Laboratory data

[measured] K0.8Rh4Sb11Sn (Im-3, powder, filled skutterudite): unit cell = a = 9.27 Å
[measured] SiC (hexagonal (listed as wurtzite)): unit cell = a = 3.081 Å, c = 15.117 Å
[measured] SrWO4 (tetragonal): unit cell = a = 5.405 Å, c = 11.9 Å
[measured] CsTa2(PO4)2(P3O10): unit cell = a = 5.136 Å, b = 10.9 Å, c = 14.392 Å
[measured] BaSe: unit cell = a = 6.6 Å
[measured] (Mo0.296Nb0.704)5Si3 (I4/mcm, powder, W5Si3 type): unit cell = c = 5.037 Å
[measured] FeRhO3 (R-3, ilmenite): unit cell = a = 5.079 Å, c = 13.817 Å
[measured] CrN: unit cell = a = 4.135 Å
[measured] WAl5 (δ, hexagonal): unit cell = a = 4.902 Å
[measured] Pt5Zn22 (D8_1-3): unit cell = a = 18.08 Å
[measured] NbO2 (I41/a, tetragonal, distorted rutile superstructure): unit cell = a = 13.71 Å, c = 5.985 Å
[measured] CaMnBe2Si5O13(OH)2(H2O)2 (chiavennite): unit cell = a = 8.866 Å, b = 31.34 Å, c = 4.787 Å